| composition | electron mobility [cm²/(V s)], measured |
|---|---|
| Zn0.9Mg0.1Ga2O4 (6e+17 carriers per cm³, spinel, n-type, maximum measured, Hall, 298 K) | 31 |
| SiC (P63mc, 6H, n-type, N-doped 6e16 cm-3, 298 K) | 330 |
| NbO2 (low-temperature phase (distorted rutile), polaron, along a, drift, 300 K) | 0.016 |
| GaP (film, maximum mobility, Hall, 298 K) | 160 |